Experimental results

Mn43Ti43O14 (Fd-3m, Fe3W3C type (eta-carbide)) by measurement -> density 6.1 g/cm³